Reported measurements

ZrO2 (300 to 453 K) | measured | linear thermal expansion coefficient 4.5 10⁻⁶/K
KMn0.9Ni0.1F3 (cubic, from smoothed lattice parameters, 204.2 K) | measured | linear thermal expansion coefficient 13.9 10⁻⁶/K
CoCr2O4 (spinel, mean value) | measured | linear thermal expansion coefficient 7.5 10⁻⁶/K
CeS1.5 (293 to 1273 K) | measured | linear thermal expansion coefficient 13.2 10⁻⁶/K
LaB4 (along c) | measured | linear thermal expansion coefficient 8.36 10⁻⁶/K
Zn (polycrystal, hot-rolled, transverse to rolling direction, 0.08% Pb, 273 to 373 K) | measured | linear thermal expansion coefficient 23 10⁻⁶/K
Be | measured | linear thermal expansion coefficient 12.42 10⁻⁶/K
Zn (along c, 300 K) | measured | linear thermal expansion coefficient 63.5 10⁻⁶/K
HfMo2O8 (trigonal, along c, 473 to 973 K) | measured | linear thermal expansion coefficient 39.6 10⁻⁶/K
GaAs (undoped) | measured | linear thermal expansion coefficient 5.8 10⁻⁶/K
Ca5(PO4)3(OH) (hydroxylapatite) | measured | linear thermal expansion coefficient 12 10⁻⁶/K
Sb (273 to 373 K) | measured | linear thermal expansion coefficient 10.56 10⁻⁶/K
SrZrO3 (perovskite, along a, 293 to 973 K) | measured | linear thermal expansion coefficient 12.4 10⁻⁶/K
CaZrO3 (ceramic, mean coefficient up to the stated temperature, 373 K) | measured | linear thermal expansion coefficient 6.5 10⁻⁶/K
Fe (bcc, 473 K) | measured | linear thermal expansion coefficient 13 10⁻⁶/K
SiO2 (amorphous, glass fiber) | measured | linear thermal expansion coefficient 0.5 10⁻⁶/K
KH2PO4 (KDP type, mean over the temperature range investigated, along c) | measured | linear thermal expansion coefficient 46.6 10⁻⁶/K
GdVO4 (Nd-doped laser crystal, along c) | measured | linear thermal expansion coefficient 7.3 10⁻⁶/K
TiC (Fm-3m, fcc B1, 298 to 573 K) | measured | linear thermal expansion coefficient 7.6 10⁻⁶/K
Sr0.5Zr2(PO4)3 (powder, NZP type, along a, 298 to 1273 K) | measured | linear thermal expansion coefficient 2.24 10⁻⁶/K
Y2W3O12 (orthorhombic, along a, 323 to 973 K) | measured | linear thermal expansion coefficient -3.42 10⁻⁶/K
Tb (average over crystal axes, 800 K) | measured | linear thermal expansion coefficient 11.1 10⁻⁶/K
ZrN (fcc) | measured | linear thermal expansion coefficient 7.3 10⁻⁶/K
Cr (Im-3m, bcc, 298 to 1273 K) | measured | linear thermal expansion coefficient 11 10⁻⁶/K